| composition | density [g/cm³], experimental |
|---|---|
| As | 5.8 |
| AlPO4(H2O)2 (Pbca, variscite) | 2.5 |
| Na2Fe(SO4)2(OH)(H2O)3 (sideronatrite, natural mineral sample) | 2.22 |
| LiCoO2 (layered rhombohedral) | 5.1 |
| S (orthorhombic S8) | 2.06 |
| Ba(UO2)3(OH)4(SeO3)2(H2O)3 (Pmna, guilleminite) | 4.88 |
| MgHAsO4(H2O)7 | 1.943 |
| ZnIn2Se4 (I-4, direct experimental density, not x-ray) | 5.36 |
| KCl (given as specific gravity) | 1.988 |
| Zn3(PO4)2(H2O)4 (Pnma, hopeite) | 3.04 |
| GaS (hexagonal) | 3.86 |
| KAlSi3O8 (orthoclase, moonstone) | 2.57 |
| CaAl2Si2O7(OH)2(H2O) (Cmcm, lawsonite, given as specific gravity) | 3.09 |
| FeSO4(H2O) (szomolnokite) | 3.05 |
| Nd4O4Se3 (directly measured density) | 6.76 |
| NH4POS(NH2)2 (P21, X-ray density) | 1.522 |
| Ag5SbS4 (stephanite, specific gravity of mineral) | 6.25 |
| Cu2SnS3 (cubic) | 4.69 |
| NaNO2 (body-centered orthorhombic, printed as specific gravity, 273 K) | 2.168 |
| Nd (cubic, high-temperature phase, stable above 868 C) | 6.8 |
| KAlSi3O8 (liebermannite) | 3.9 |
| CaB2Si2O8 (danburite, natural mineral, specific gravity) | 3 |
| B4C (theoretical density, natural boron) | 2.522 |
| Cu (fibre) | 8.9 |
| Ag8SiS6 (orthorhombic) | 6.124 |
| Ba2Mg2Fe12O22 (Y-type hexagonal ferrite) | 5.14 |
| Ca2Mg5Si8O22(OH)2 (tremolite, natural, 298 K) | 3.008 |
| Se (higher of two allotrope values, 293 K) | 4.8 |
| CsF (Fm-3m, NaCl structure, X-ray density, 298 K) | 4.638 |
| FeEr4S7 (C2/m, Y5S7 type) | 6.15 |
| NH4BF4 (288 K) | 1.871 |
| Ge0.05As0.1Se0.85 (amorphous) | 4.391 |